composition	bulk modulus (experimental) [GPa]
TiAl (γ, 298 K)	110
Ge30Se70 (amorphous, 293 K)	12.6
MnF2 (P42/mnm, rutile, pressure derivative fixed at 4.2, 298 K)	85
Zr2(WO4)(PO4)2 (298 K)	61.3
Fe0.613Co0.387 (isothermal, pressure derivative assumed 4)	166
CaF2 (fluorite, adiabatic, from single-crystal constants, 298 K)	86.3
KBr (isothermal, 300 K)	14.5
Ge3N4 (Fd-3m, γ, spinel)	295
Ca2Mg5Si8O22(OH)2 (tremolite, linear P-V fit)	85
W (293 K)	290
SiO2 (amorphous, fused quartz)	36.5
MgAl2O4 (cubic)	197.9
CaCO3 (R-3c, calcite, isothermal)	71.1
Al (isothermal, 298 K)	73.019
Mg2SiO4 (β, Hashin-Shtrikman average of single-crystal moduli, 298 K)	177
Cu (120 K)	140.8